Experimental results

In the laboratory, NbC0.702 (S298 - S0, without zero-point entropy, 298 K) shows a standard entropy of 7.6 cal/(mol K).
In the laboratory, Li2SiO3 (298 K) shows a standard entropy of 19 cal/(mol K).
In the laboratory, Na2SO4 (III, metastable phase, 298.15 K) shows a standard entropy of 37 cal/(mol K).
According to lab measurements, Ca(H2PO4)2 (precipitated) has a standard entropy of 45 cal/(mol K).
In the laboratory, FeOOH (goethite, 298 K) shows a standard entropy of 15 cal/(mol K).
In the laboratory, BaF2 (298 K) shows a standard entropy of 23 cal/(mol K).
According to lab measurements, Fe2SiO4 (fayalite, 298 K) has a standard entropy of 35 cal/(mol K).
In the laboratory, KCl (298 K) shows a standard entropy of 20 cal/(mol K).
In the laboratory, B2O3 (amorphous, glass, 298 K) shows a standard entropy of 19 cal/(mol K).
In the laboratory, Ag2S (α, 298 K) shows a standard entropy of 35 cal/(mol K).
In the laboratory, AlN (298 K) shows a standard entropy of 5 cal/(mol K).
According to lab measurements, AuSe (α, 298 K) has a standard entropy of 19 cal/(mol K).
According to lab measurements, KI (NaCl type, 298 K) has a standard entropy of 25 cal/(mol K).
According to lab measurements, Be2C (298 K) has a standard entropy of 3.9 cal/(mol K).
In the laboratory, CdSb (298 K) shows a standard entropy of 22 cal/(mol K).
In the laboratory, OsO4 (white, 298 K) shows a standard entropy of 40 cal/(mol K).